Reported measurements

[measured] As (amorphous, for As-As): bond length = 2.49 Å
[measured] VO2 (monoclinic, short V-V distance within pairs, for V-V): bond length = 2.62 Å